Measurements on GeO (brown form, 298.15 K) yield a standard entropy of 12 cal/(mol K).
By experiment, one obtains for MgWO4 (298 K) a standard entropy of 24.1 cal/(mol K).